{"formula": "Pb4Sb6S13 (triclinic, synthetic, hydrothermal)", "source": "measured", "density [g/cm³]": 5.7}
{"formula": "Cu2Ba6FeSn4S16 (cubic, calculated from X-ray cell)", "source": "measured", "density [g/cm³]": 4.3}
{"formula": "TiO2 (I41/amd, anatase, specific gravity)", "source": "measured", "density [g/cm³]": 3.8}
{"formula": "Mg3BN3 (hexagonal, Mg3BN3(I), low-pressure phase)", "source": "measured", "density [g/cm³]": 2.4}
{"formula": "Pu (ε)", "source": "measured", "density [g/cm³]": 16}
{"formula": "Ni0.588Fe0.412", "source": "measured", "density [g/cm³]": 8.3}
{"formula": "Li5TiN3 (cubic)", "source": "measured", "density [g/cm³]": 2.3}
{"formula": "(NH4)2Fe(SO4)2(H2O)6 (P21/c, mohrite)", "source": "measured", "density [g/cm³]": 1.9}
{"formula": "Cu (polycrystal, hard drawn, electrical conductor grade)", "source": "measured", "density [g/cm³]": 8.9}
{"formula": "NH4Cl (salmiac)", "source": "measured", "density [g/cm³]": 1.5}
{"formula": "Cu2CdSiS4 (Pmn21, wurtz-stannite, 300 K)", "source": "measured", "density [g/cm³]": 4.3}
{"formula": "FeSi2 (α)", "source": "measured", "density [g/cm³]": 4.7}
{"formula": "Fe2(SO4)2O(H2O)7 (P-1, amarantite, X-ray density from cell)", "source": "measured", "density [g/cm³]": 2.1}
{"formula": "BP (F-43m, zincblende)", "source": "measured", "density [g/cm³]": 2.9}
{"formula": "ZnS (cubic, 300 K)", "source": "measured", "density [g/cm³]": 4.1}
{"formula": "ThN (Fm-3m, B1)", "source": "measured", "density [g/cm³]": 12}
{"formula": "Sn (β (white tin), 291 K)", "source": "measured", "density [g/cm³]": 7.3}
{"formula": "Ta", "source": "measured", "density [g/cm³]": 17}
{"formula": "Pt2FeCu (P4/mmm, tulameenite, calculated from X-ray cell)", "source": "measured", "density [g/cm³]": 15}
{"formula": "Al2O3 (polycrystal, FP continuous fibre)", "source": "measured", "density [g/cm³]": 4}
{"formula": "Pr (hexagonal, 273 K)", "source": "measured", "density [g/cm³]": 6.7}
{"formula": "GaAs (lightly doped, 300 K)", "source": "measured", "density [g/cm³]": 5.3}
{"formula": "Gd2SnS5 (orthorhombic, from X-ray cell)", "source": "measured", "density [g/cm³]": 5.9}
{"formula": "GdSi2 (tetragonal, theoretical density)", "source": "measured", "density [g/cm³]": 6.2}